Laboratory data

formula	formation enthalpy (experimental) [kJ/mol]
SrHAsO4 (298.15 K)	-1443
SrH2 (slightly distorted hcp, 298 K)	-177.5
UO3 (γ, orthorhombic, 298 K)	-1223.8
CdBr2 (R-3m, C19, 298 K)	-314.3
TiCl2 (298 K)	-504
LiBrO3 (298 K)	-347
Al2O3 (R-3c, corundum, 293 K)	-1670
NaAlSi3O8 (high albite, 298 K)	-3921